Reported measurements

compound & method & elastic constant C11 [GPa] \\
\hline
KBr (Fm-3m, NaCl type, 298 K) & experiment & 34.5 \\
Au & experiment & 201 \\
Fe0.91Si0.09 (cubic, 298 K) & experiment & 216.4 \\
Y3Fe5O12 (Ia-3d, garnet, 298 K) & experiment & 268 \\
(ZrO2)0.8891(Y2O3)0.1109 (cubic, 473 K) & experiment & 395.6 \\
SiO2 (α-quartz, constant electric field, 298 K) & experiment & 86.74 \\
InP (F-43m, sphalerite) & experiment & 102.8 \\
Sn (tetragonal, adiabatic, 298 K) & experiment & 73.5 \\
La3Ga5SiO14 (P321, langasite, 293 K) & experiment & 188.6 \\
CdTe (cubic, 298 K) & experiment & 53.8 \\
Fe (Im-3m, bcc, 600 K) & experiment & 209.4 \\
Ta (773 K) & experiment & 249.55 \\
CaF2 (298 K) & experiment & 164.2 \\
DyAs0.15V0.85O4 (I41/amd, zircon, softened minimum at Jahn-Teller transition, 37.5 MHz, 7.9 K) & experiment & 157 \\
CoO (298 K) & experiment & 261.23 \\
MgO & experiment & 296.6 \\
KI (Fm-3m, NaCl structure, adiabatic, 4.2 K) & experiment & 33.8 \\
GaSb (cubic) & experiment & 88.34 \\
Mn2SiO4 (olivine, 298 K) & experiment & 258.4 \\
CaCO3 (aragonite, 298 K) & experiment & 160 \\
Sn (tetragonal, adiabatic, 378 K) & experiment & 73.4 \\
La2CuO4 (orthorhombic, axis 3 normal to Cu-O planes; in-plane axes 1 and 2 not distinguished, 297 K) & experiment & 171.9 \\
SiC (F-43m, 3C) & experiment & 390 \\
AlSb & experiment & 87.65 \\
Nb (298 K) & experiment & 245 \\
In (77 K) & experiment & 52.6 \\
HgTe & experiment & 53.6 \\
B (R-3m, β-B) & experiment & 467 \\
KF (240 K) & experiment & 67.06 \\
NaCl (298 K) & experiment & 49.67 \\
Li (Im-3m, bcc) & experiment & 13.4 \\
MgO(Al2O3)3.5 (spinel, 298 K) & experiment & 312 \\